| compound | density [g/cm³], experimental |
|---|---|
| Al (polycrystal, commercial EC grade wire, about 99.6% Al, 293 K) | 2.703 |
| Mg3Si2O5(OH)4 (chrysotile) | 2.5 |
| Mg3Si2O5(OH)4 (serpentine) | 2.6 |
| BeS | 2.36 |
| Ca10(PO4)6FCl (288 to 298 K) | 3.14 |
| Al2O3 (ceramic, 99.5% purity, nominally zero porosity, 298 K) | 3.89 |
| Se (gray (γ), hexagonal) | 4.807 |
| Hf3SnC2 (P63/mmc, theoretical density from lattice parameters) | 12.3 |
| CdS | 4.83 |
| Na9Sb(Ge2Te6)2 (monoclinic, X-ray density from lattice parameters) | 4.445 |
| HoB6 (cubic) | 5.56 |
| Fe (nominal density) | 7.87 |
| NH4Sm(SO4)2(H2O)4 (P21/c, monoclinic) | 2.67 |
| Ni0.689Fe0.311 (70 wt% Ni) | 8.5 |
| Bi0.9Tb0.1FeO3 (ceramic, rhombohedral perovskite, X-ray density, nominal composition) | 8.32 |
| Pt0.647Ir0.353 (composition converted from weight percent) | 21.79 |
| AlPO4 (berlinite) | 2.56 |
| InSb (753 K) | 5.768 |
| KAlSi3O8 (P-1, microcline, specific gravity of mineral) | 2.56 |
| AuI (P42/ncm, tetragonal) | 8.25 |
| Na2GeSe3 (monoclinic, second modification) | 3.72 |
| ZnSe (polycrystal, hot-pressed) | 5.3 |
| GeTe (Fm-3m, NaCl type, solid at the melting point) | 5.97 |
| Ca3Al2(SiO4)3 (grossular garnet) | 3.65 |